compound, source, superconducting temperature [K]
Nb (zero field), lab-measured, 9.5
"Nb3Ge (Pm-3n, film, A15, before irradiation, recovered by annealing)", lab-measured, 22
BaPb0.75Bi0.25O3 (onset), lab-measured, 11
V3Si (A-15), lab-measured, 17
MgB2 (rounded value), lab-measured, 40
C4RbHg (stage 1 graphite intercalation compound), lab-measured, 0.99
"YBa2Cu2.91Co0.09O7.05 (tetragonal 1-2-3, onset)", lab-measured, 73
"FeSe (film, tetragonal PbO type, epitaxial film under compressive in-plane strain, highest value of series)", lab-measured, 12